Reported measurements

compound	bulk modulus (measured) [GPa]
Nb (bcc)	170.2